Measured properties

compound, source, unit cell
"K0.27MnO2(H2O)0.54 (R-3m, δ-MnO2 group, rhombohedral)", lab-measured, "a = 2.849 Å, c = 21.536 Å"
"EuSm2S4 (I-43d, Th3P4 type)", lab-measured, a = 8.545 Å
"AmH3 (P-3c1, trigonal)", lab-measured, "a = 6.53 Å, c = 6.75 Å"
Al2Se3, lab-measured, "a = 3.89 Å, c = 6.3 Å"
"TmNi2.7Ga2.3 (P6/mmm, HoNi2.6Ga2.4 type)", lab-measured, "a = 8.74 Å, c = 4.11 Å"
BaMoO3 (perovskite), lab-measured, a = 4.04 Å
"CaCu3Ge4O12 (Im-3, CaCu3Mn4O12 type)", lab-measured, a = 7.202 Å
"Co (P63/mmc, hcp, zone refined, annealed)", lab-measured, "a = 2.506 Å, c = 4.069 Å"
"K2MnF6 (P63mc, hexagonal)", lab-measured, a = 5.7 Å
"NdWO3N (I41/a, powder, scheelite)", lab-measured, "a = 5.282 Å, c = 11.589 Å"
"YNi4B (P6/mmm, 298 K)", lab-measured, c = 6.94 Å
K5Sb5P2O20, lab-measured, "a = 23.443 Å, b = 18.452 Å, c = 7.149 Å"